Reported measurements

In the laboratory, (NH4)4Pu(SO4)4(H2O)2 (at 589 nm, greatest principal value) shows a refractive index of 1.574.
According to lab measurements, Mg2PO4F (at 589 nm, wagnerite, middle principal value, 298 K) has a refractive index of 1.57.
In the laboratory, FeAl(PO4)(OH)2(H2O) (Aea2, at 589 nm, childrenite, least principal value) shows a refractive index of 1.649.
According to lab measurements, K0.6Na0.4AlSi3O8 (at 589 nm, sanidine, natural zoned crystal, margin, greatest principal value) has a refractive index of 1.529.
In the laboratory, SrCaB14O20(OH)6(H2O)5 (P21/c, at 589 nm, strontioginorite, greatest principal value) shows a refractive index of 1.577.
According to lab measurements, PdCl2 (at 589 nm, monoclinic, greatest principal value) has a refractive index of 2.5.
According to lab measurements, SrNi(CN)4(H2O)5 (at 589 nm, least principal value) has a refractive index of 1.492.
In the laboratory, CuCl (cubic, point group -43m) shows a refractive index of 1.97.